- CaMg(PO4)F (C2/c, isokite, from X-ray cell): density (lab-measured) 3.248 g/cm³
- Lu2(SO4)3(H2O)8 (X-ray density): density (lab-measured) 3.3 g/cm³
- Ca5(PO4)3F (fluorapatite, synthetic, approximate value): density (lab-measured) 3.2 g/cm³
- LiBO2(H2O)2: density (lab-measured) 1.79 g/cm³
- As2S3 (orpiment, specific gravity of natural mineral): density (lab-measured) 3.5 g/cm³
- CuSiO3(H2O)2 (298 K): density (lab-measured) 2.12 g/cm³
- Cu5FeS4 (lo-bornite, tetragonal, natural mineral, 298 K): density (lab-measured) 5.09 g/cm³
- Y3Al5O12 (laser host, lightly Yb-doped): density (lab-measured) 4.55 g/cm³